Measured properties

- (NH4)2Cd(NH3)3(H2O)(SO4)2 (at 589 nm, least principal value): refractive index (measured) 1.483
- Y2O3 (at 3 GHz, 295 K): refractive index (measured) 3.43
- CaMnSi2O6 (at 589 nm, bustamite, greatest principal value): refractive index (measured) 1.676
- Nb2O5 (film, at 632.8 nm, sputtered in 100% oxygen): refractive index (measured) 2.297
- Ca3Si3O9 (at 589 nm, wollastonite-1T, middle principal value): refractive index (measured) 1.632
- Na0.326K0.05Ca0.624Al1.624Si2.376O8 (at 589 nm, labradorite, natural sample, formula from mol% Ab-An-Or, least principal value): refractive index (measured) 1.563
- Ge (just below the band gap energy, 298 K): refractive index (measured) 4.06
- LiAlSi2O6 (at 589 nm, spodumene, least principal value): refractive index (measured) 1.65
- Na2HAsO4(H2O)12 (at 535 nm, least principal value): refractive index (measured) 1.4482
- Se (film, at 2000 nm): refractive index (measured) 2.45
- ZnS (at 488 nm, hexagonal, 298 K): refractive index (measured) 2.4
- Zn4O(PO4)2 (at 589 nm, least principal value): refractive index (measured) 1.63
- FeO (at 589 nm, wüstite): refractive index (measured) 2.32
- Pt(NH3)2(NO2)2BrCl (isomer with NH3 trans to NO2, middle principal value): refractive index (measured) 1.827
- Tl2Zn(SeO4)2(H2O)6 (at 589 nm, least principal value): refractive index (measured) 1.6414
- MgAl2(SO4)4(H2O)22 (at 589 nm, least principal value): refractive index (measured) 1.476